Task: give the experimental result for CuI (from solid iodine).
Answer: formation enthalpy -16 kcal/mol

Q: What formation enthalpy has been measured for NbC (298 K)?
A: -34 kcal/mol.

Task: give the experimental result for Rb2SiF6 (298 K).
Answer: formation enthalpy -678 kcal/mol

Q: What formation enthalpy has been measured for ZrN (Fm-3m, rock-salt, 298 K)?
A: -88 kcal/mol.

Task: give the experimental result for CdCl2 (291 K).
Answer: formation enthalpy -93 kcal/mol

Q: What formation enthalpy has been measured for K2B6O10 (polycrystal, 298 K)?
A: -1110 kcal/mol.

Task: give the experimental result for VC0.88 (Fm-3m, NaCl type, 298 K).
Answer: formation enthalpy -24 kcal/mol

Q: What formation enthalpy has been measured for NiSb (298 K)?
A: -20 kcal/mol.

Q: What formation enthalpy has been measured for Mn(NO3)2(H2O)3 (298 K)?
A: -355 kcal/mol.

Q: What formation enthalpy has been measured for Li2O?
A: -145 kcal/mol.

Task: give the experimental result for TeO2 (298 K).
Answer: formation enthalpy -78 kcal/mol

Task: give the experimental result for GeO2 (precipitated, 298 K).
Answer: formation enthalpy -141 kcal/mol

Q: What formation enthalpy has been measured for K2O (298 K)?
A: -87 kcal/mol.

Task: give the experimental result for Al2O3 (ϱ, 298 K).
Answer: formation enthalpy -391 kcal/mol

Q: What formation enthalpy has been measured for Mn(NH3)2Br2 (298.15 K)?
A: -155 kcal/mol.

Task: give the experimental result for LiBO2 (polycrystal, 298 K).
Answer: formation enthalpy -246 kcal/mol

Q: What formation enthalpy has been measured for Ca2SiO4(H2O)1.17 (hillebrandite, 298 K)?
A: -625 kcal/mol.

Task: give the experimental result for CaCl2 (orthorhombic, deformed rutile, 298 K).
Answer: formation enthalpy -190 kcal/mol

Task: give the experimental result for MgO.
Answer: formation enthalpy -146 kcal/mol

Q: What formation enthalpy has been measured for NaAlH4 (crystalline, 298 K)?
A: -27 kcal/mol.

Task: give the experimental result for GaS (298 K).
Answer: formation enthalpy -50 kcal/mol

Task: give the experimental result for Cr2N (298 K).
Answer: formation enthalpy -30 kcal/mol

Task: give the experimental result for SnO (291 K).
Answer: formation enthalpy -68 kcal/mol

Q: What formation enthalpy has been measured for NbN (298 K)?
A: -59 kcal/mol.

Q: What formation enthalpy has been measured for Ca3SiO5 (hatrurite)?
A: -701 kcal/mol.

Q: What formation enthalpy has been measured for Nd2O3 (La2O3 type, 298 K)?
A: -432 kcal/mol.

Task: give the experimental result for MgCO3 (291 K).
Answer: formation enthalpy -268 kcal/mol

Q: What formation enthalpy has been measured for Cs2O?
A: -82 kcal/mol.

Q: What formation enthalpy has been measured for MnO2 (298 K)?
A: -124 kcal/mol.

Task: give the experimental result for PrF3(H2O)0.5 (298 K).
Answer: formation enthalpy -439 kcal/mol

Task: give the experimental result for MnSO4(H2O)4 (recalculated evaluation, 298 K).
Answer: formation enthalpy -540 kcal/mol

Task: give the experimental result for PbO (red, 298 K).
Answer: formation enthalpy -52 kcal/mol